Values from experiment

composition & method & thermal conductivity [W/(cm K)] \\
\hline
ZrO2 & experiment & 0.0209 \\
Be (273 K) & experiment & 2.18 \\
AlAs (F-43m, zincblende, 300 K) & experiment & 0.91 \\
NaCl (lattice part, 77 K) & experiment & 0.27 \\
H2O (P63/mmc, ice Ih, 273 K) & experiment & 0.0214 \\
Lu (provisional value, in the basal plane, 298.2 K) & experiment & 0.138 \\
P (Cmce, polycrystal, black (orthorhombic), recommended value, heat flow approximately in the a-b plane of the crystallites, 200 K) & experiment & 0.177 \\
Cu (high-purity, 600 K) & experiment & 3.79 \\
Ti (at least 99.9% pure, 800 K) & experiment & 0.197 \\
In2Te3 & experiment & 0.014 \\
GaP (F-43m, zincblende, lattice part, 300 K) & experiment & 1.1 \\
Ag (at least 99.9% pure, 1000 K) & experiment & 3.74 \\
ZrC (ceramic, hot-pressed, 6.13 g/cm3, 11.0 wt% C, 2208.2 K) & experiment & 0.431 \\
SiC (6H, 300 K) & experiment & 5 \\
InP (near-intrinsic, 300 K) & experiment & 0.68 \\
SiC (P63mc, 6H, 298 K) & experiment & 4.9 \\
Y (P63/mmc, hcp, 271 K) & experiment & 0.146 \\
Ti0.02Mg0.75Fe0.41Al1.85O4 (Fd-3m, spinel, 195.8 K) & experiment & 0.044 \\
Mo (900 K) & experiment & 1.15 \\
Si (Fd-3m, diamond) & experiment & 1.57 \\
Pt (373.2 K) & experiment & 0.717 \\
Cu99Zn1 (maximum of kappa versus temperature, 40 K) & experiment & 3 \\
Al2O3 (R-3c, ceramic, α, 99.9% pure, grain size 15-45 um, 673 K) & experiment & 0.13 \\
Nb (purity at least 99.9%, 80 K) & experiment & 0.58 \\
Ge (high-purity, 300 K) & experiment & 0.599 \\
Cu (fcc, 90 K) & experiment & 4.73 \\
MgAl2O4 (Fd-3m, spinel, natural ruby spinel R-4z, Cr, Fe, V and Zn impurities, 305.35 K) & experiment & 0.233 \\
Ni (technically pure, 298 K) & experiment & 0.92 \\
Ti (573 K) & experiment & 0.2 \\
Th0.736U0.264O2 (solid solution, 423.2 K) & experiment & 0.0502 \\
Bi2Te3 (electrical conductivity 1000 S/cm, 298 K) & experiment & 0.02 \\
Al (194 K) & experiment & 2.39 \\